formula & method & Curie temperature [K] \\
\hline
Tb (ferromagnetic to antiferromagnetic transition) & experiment & 222 \\